Measured properties

## Ta2O5 (film)
Measured results
refractive index: 2.18

## Ca5Si6O16(OH)2(H2O)2 (at 589 nm, riversideite, greatest principal value)
Measured results
refractive index: 1.605

## CaMn6Si3O16(H2O)7 (at 589 nm, bostwickite, greatest principal value)
Measured results
refractive index: 1.8

## KAl3Si3O10(OH)2 (at 430.8 nm, muscovite, slow ray, thin mica sheet, in the basal plane)
Measured results
refractive index: 1.611